Laboratory data

In the laboratory, BaPb0.76Bi0.24O3 (transition width 1.8 K) shows a superconducting temperature of 11.7 K.
According to lab measurements, Mo0.7Si0.3 (amorphous, film, 6 nm thick film, mean-field transition, x approximately 0.7) has a superconducting temperature of 2.2 K.
According to lab measurements, Ta33.5Nb33.5Hf11Zr11Sc7.37Mo3.63 (Im-3m, bcc, arc-melted, nominal composition) has a superconducting temperature of 7.5 K.
According to lab measurements, SrRbFe4As4 (P4/mmm, 1144) has a superconducting temperature of 35 K.